Experimental results

## Sb (enthalpy of atomization of the standard state, 298 K)
Lab-measured results
cohesive energy: 259 kJ/mol

## Tb (enthalpy of atomization from standard state, 298 K)
Lab-measured results
cohesive energy: 389 kJ/mol

## Fe (heat of sublimation)
Lab-measured results
cohesive energy: 400 kJ/mol

## Gd (atomisation enthalpy at 298 K from standard-state element, 298 K)
Lab-measured results
cohesive energy: 397.5 kJ/mol

## Rb (atomisation enthalpy at 298 K, from standard state, 298 K)
Lab-measured results
cohesive energy: 82 kJ/mol

## CoO (atomisation enthalpy at 298 K, 298.15 K)
Lab-measured results
cohesive energy: 911.8 kJ/mol

## U (standard enthalpy of vaporization to atoms)
Lab-measured results
cohesive energy: 536 kJ/mol

## C (sublimation enthalpy to monatomic gas at 298 K, 298 K)
Lab-measured results
cohesive energy: 716.7 kJ/mol

## Al (sublimation enthalpy to gaseous atoms)
Lab-measured results
cohesive energy: 326 kJ/mol

## Tl (heat of atomization at 25 C, 298 K)
Lab-measured results
cohesive energy: 182 kJ/mol

## W (Im-3m, bcc, heat of atomization at 298 K, 298 K)
Lab-measured results
cohesive energy: 846 kJ/mol

## Ag (sublimation enthalpy at 298 K, 298 K)
Lab-measured results
cohesive energy: 284 kJ/mol

## Co (enthalpy of atomization)
Lab-measured results
cohesive energy: 426 kJ/mol

## Si (atomisation enthalpy at 298 K, 298 K)
Lab-measured results
cohesive energy: 455.6 kJ/mol

## Na (standard enthalpy of sublimation)
Lab-measured results
cohesive energy: 108.7 kJ/mol

## K (bcc, atomization enthalpy at 298 K, 298 K)
Lab-measured results
cohesive energy: 89.5 kJ/mol